Table 4. Bandgap of some solids
Material	E_g (eV)
Ag2BaSiSe4	1.83
Ba5Nb4O15	3.8